{"formula": "C (diamond)", "source": "measured", "static permittivity": 5.57}
{"formula": "Ca0.65La0.35Ti0.65Ga0.35O3 (ceramic, at microwave frequency)", "source": "measured", "static permittivity": 48}
{"formula": "NaAlSi3O8 (low albite, 298 K)", "source": "measured", "static permittivity": 6.95}
{"formula": "C (diamond, CVD diamond)", "source": "measured", "static permittivity": 5.2}
{"formula": "ZnO (film, at 100 kHz, sputtered at 30 mTorr)", "source": "measured", "static permittivity": 11}
{"formula": "BaMg0.2833Ta0.5667Sn0.15O3 (ceramic, at microwave frequencies)", "source": "measured", "static permittivity": 24}
{"formula": "(PbMg0.3333Nb0.6667O3)0.75(PbTiO3)0.25 (ceramic, eps33, constant stress, along poling axis)", "source": "measured", "static permittivity": 1167}
{"formula": "BeO (ceramic, at 10 GHz, 94% dense)", "source": "measured", "static permittivity": 6.7}
{"formula": "PbCO3 (cerussite, at about 100 MHz, along a)", "source": "measured", "static permittivity": 25.4}
{"formula": "Ca(Li0.2333Nb0.4667Sn0.3)O3 (ceramic, microwave frequency, oxygen-deficient O3-δ)", "source": "measured", "static permittivity": 23}
{"formula": "LaAlO3 (ceramic, rhombohedral perovskite, microwave frequency, 298 K)", "source": "measured", "static permittivity": 23.4}
{"formula": "TiO2 (same at 1 MHz)", "source": "measured", "static permittivity": 100}
{"formula": "Ga2O3 (film, as-grown 100 nm photoelectrochemical oxide on n-GaN)", "source": "measured", "static permittivity": 10.6}
{"formula": "Y3Fe5O12 (Ia-3d, polycrystal, garnet, approximate value, 298 K)", "source": "measured", "static permittivity": 15}
{"formula": "NaNO3 (in the basal plane, 298 K)", "source": "measured", "static permittivity": 6.5}
{"formula": "BaTiO3 (tetragonal, constant stress, engineered neutral domains, domain size 60 um, along [111], 298 K)", "source": "measured", "static permittivity": 1959}